Experimental results

ErCo2H3.5 (Fd-3m, MgCu2 type) | experimental | saturation moment per atom 0.669 μB
Gd | experimental | saturation moment per atom 7.5 μB
Au4Mn (I4/m, polycrystal, MoNi4 type, in 3 T field, 4.2 K) | experimental | saturation moment per atom 0.83 μB
Fe (crystalline, approximate value) | experimental | saturation moment per atom 2.2 μB
ErFe1.2Mn0.8 (Fd-3m, powder, C15 (MgCu2 type), 4.2 K) | experimental | saturation moment per atom 2.24 μB
MnFe0.5Cr1.5O4 (Fd-3m, spinel) | experimental | saturation moment per atom 0.114 μB
Pd2MnSb | experimental | saturation moment per atom 1.1 μB
Gd3Fe5O12 (Ia-3d, garnet, 0 K) | experimental | saturation moment per atom 0.8 μB